Values from experiment

- Ge (n-type, 40 ohm cm, 293 K): thermal conductivity (experimental) 58.58 W/(m K)
- MoSe2 (film, exfoliated, 2 layers, in the basal plane, 300 K): thermal conductivity (experimental) 42 W/(m K)
- Lu2O3 (undoped, 300 K): thermal conductivity (experimental) 12.5 W/(m K)
- Pb (high purity, 293 K): thermal conductivity (experimental) 35 W/(m K)
- SiO2 (amorphous, film, low-pressure CVD, density 2000 kg/m3, 298 K): thermal conductivity (experimental) 0.99 W/(m K)
- Ni0.831Cu0.169 (composition read as wt%, 293 K): thermal conductivity (experimental) 26 W/(m K)
- Cu (solid at melting point, 1356 K): thermal conductivity (experimental) 330 W/(m K)
- Cu (approximate, 300 K): thermal conductivity (experimental) 400 W/(m K)
- WSe2 (record low value, not typical of bulk crystal, along c): thermal conductivity (experimental) 0.05 W/(m K)
- AgGaGeS4 (Fdd2, 298 K): thermal conductivity (experimental) 0.399 W/(m K)
- Au (99.999% pure, 573 K): thermal conductivity (experimental) 305 W/(m K)
- PuC (473 K): thermal conductivity (experimental) 9.71 W/(m K)
- La2Te3 (I-43d, Th3P4 type): thermal conductivity (experimental) 0.7 W/(m K)
- Bi (291 K): thermal conductivity (experimental) 8.13 W/(m K)
- PtSb2 (300 K): thermal conductivity (experimental) 39 W/(m K)
- Mo (673 K): thermal conductivity (experimental) 109 W/(m K)
- Cu (polycrystal): thermal conductivity (experimental) 385.5 W/(m K)
- LiF (293 K): thermal conductivity (experimental) 12 W/(m K)
- ZrC (1273 K): thermal conductivity (experimental) 36 W/(m K)
- Ti3AlC2 (polycrystal, 95.3% dense, pressureless sintered): thermal conductivity (experimental) 29.11 W/(m K)
- C (graphite, 293 K): thermal conductivity (experimental) 125 W/(m K)
- Pb (573 K): thermal conductivity (experimental) 31.4 W/(m K)
- TiN (Fm-3m, NaCl type): thermal conductivity (experimental) 29.3 W/(m K)
- Al (99.99% purity, mean over 0-100 C, 273 to 373 K): thermal conductivity (experimental) 238 W/(m K)
- CrN (cubic, 298 K): thermal conductivity (experimental) 11.7 W/(m K)
- Al2O3 (ceramic, 1273 K): thermal conductivity (experimental) 6.3 W/(m K)
- Pt (1000 K): thermal conductivity (experimental) 76.9 W/(m K)
- CoSb1.5Ge0.75Te0.75 (Im-3, polycrystal, skutterudite, lattice part, 298 K): thermal conductivity (experimental) 3.82 W/(m K)
- Pu0.973Ga0.027 (δ, 473 K): thermal conductivity (experimental) 11.81 W/(m K)
- Y4Al2O9 (ceramic, monoclinic, approximate minimum value, 1273 K): thermal conductivity (experimental) 1.81 W/(m K)
- SiO2 (quartz, in the basal plane, 298 K): thermal conductivity (experimental) 6.5 W/(m K)
- SiO2 (low quartz, 298 K): thermal conductivity (experimental) 7.54 W/(m K)